composition	reflectance (experimental) [%]
OsS2 (Pa-3, at 546 nm, erlichmanite (pyrite type), natural mineral)	42
Cd (at 5000 nm, polished, near-normal incidence)	96
Pd (at 400 nm, smooth surface, 298 K)	44
Sb2S3 (Pnma, at 640 nm, stibnite, R2, higher of the two polarised reflectances)	43
MnO(OH) (P21/c, at 400 nm, manganite, mean over grains, unpolarised, polished section in air)	20
Fe2O3 (maghemite, white light, natural mineral, mean value)	25
TlSb4.36As0.64S8 (P21/c, at 400 nm, parapierrotite, R2, higher polarised reflectance)	43
InSb (at 413.3 nm, derived from measured dielectric function)	42
Ni (film, at 9000 nm, electrolytically deposited, normal incidence)	96
Fe (at 600 nm)	55
Rh (at 10000 nm)	96
Ir (polycrystal, at 302 nm, fcc, polished)	59
Cu9S5 (digenite, visible light)	21
CuS (P63/mmc, at 486 nm, covellite, along c)	28
Cu3As (at 450 nm, domeykite, approximate values)	44
Cu (at 2000 nm)	96